Values from experiment

LiF (Fm-3m, NaCl structure, at 1 kHz, 300 K) | lab-measured | static permittivity 9.0354